Values from experiment

CdSe (averaged effective mass) by measurement -> electron mass 0.13 m_e
PbS (Fm-3m, NaCl type, transverse, 4.2 K) by measurement -> electron mass 0.08 m_e
SiC (4H, M-L direction, along c) by measurement -> electron mass 0.33 m_e
Mg2Si0.4Sn0.6 (polycrystal, 1.7e+20 carriers per cm³, density-of-states, converged bands, Sb-doped x=0.009, 298 K) by measurement -> electron mass 1.51 m_e
Ge (cyclotron mass, light electron branch, along [110], 1 K) by measurement -> electron mass 0.09875 m_e
Mg2Sn (Fm-3m, antifluorite, density-of-states) by measurement -> electron mass 0.37 m_e
GaAs (5e+17 carriers per cm³, n-type, heavily doped, at Fermi level) by measurement -> electron mass 0.079 m_e
Ge (cyclotron mass, n-type, 4 K) by measurement -> electron mass 0.11 m_e
Cd0.265Hg0.735Te (band-edge, 24 K) by measurement -> electron mass 0.0138 m_e
SiC (P63mc, 4H, along M-L) by measurement -> electron mass 0.33 m_e
InSb (approximate, near conduction band minimum) by measurement -> electron mass 0.01 m_e
P (black phosphorus, photon energy 1.3-3.2 meV, along b) by measurement -> electron mass 0.128 m_e
AgCl (rigid-lattice mass, corrected for polaron effect) by measurement -> electron mass 0.3 m_e
AgBr (polaron mass, at 5 K or lower, 5 K) by measurement -> electron mass 0.2897 m_e
GaAs (F-43m, zincblende, band edge) by measurement -> electron mass 0.067 m_e
GaN0.0021As0.9979 (film, undoped epilayer, free-to-bound transitions, 30 K) by measurement -> electron mass 0.13 m_e